Experimental results

When Pb2(UO2)3(AsO4)2(OH)4(H2O)5 (hügelite) is measured, the monoclinic angle β is 109 °. When Ca5(SiO4)2(OH)2 (calciochondrodite) is measured, the monoclinic angle β is 108.4 °. Researchers measured Tm(PO3)3 (monoclinic C-form, Ic setting) and found that its monoclinic angle β is 97.02 °. Researchers measured Na2Co3(OH)2(VO4)2 and found that its monoclinic angle β is 104.07 °. Researchers measured RbZn(HSeO3)2Br (monoclinic) and found that its monoclinic angle β is 103.57 °. When V6O13 (low-temperature monoclinic, 120 K) is measured, the monoclinic angle β is 100.96 °. When Ca6Si6O17(OH)2 (xonotlite) is measured, the monoclinic angle β is 90.36 °. When KY(NH2)4 is measured, the monoclinic angle β is 120.26 °.